[lab-measured] Tl2S (approximate): band gap = 1.0 eV
[lab-measured] SrTiO3 (perovskite, indirect, 0 K): band gap = 3.2 eV